Measured properties

Ir4B5 (β, orthorhombic, synthesized at high pressure and high temperature) was studied experimentally, and its unit cell equals a = 10.772 Å, b = 2.844 Å, c = 6.052 Å.
As measured, Tm2S3 (δ) is found to have a unit cell of a = 17.363 Å, b = 3.96 Å, c = 10.039 Å.
Cu2GeS3 (diamond type) was studied experimentally, and its unit cell equals a = 5.3 Å.
Cs3Fe2F9 (P63/mmc) was studied experimentally, and its unit cell equals a = 6.347 Å, c = 14.805 Å.
As measured, U (α) is found to have a unit cell of a = 2.836 Å, b = 5.866 Å, c = 4.936 Å.
MnCl2 (hexagonal) was studied experimentally, and its unit cell equals a = 3.711 Å.
AgYSe2 (Fm-3m, cubic, NaCl type, solid solution of this composition) was studied experimentally, and its unit cell equals a = 5.78 Å.
FePd (P4/mmm, film, L1_0, 40 nm film on MgO, deposited at 500 C, order parameter 0.77) was studied experimentally, and its unit cell equals a = 3.855 Å, c = 3.696 Å.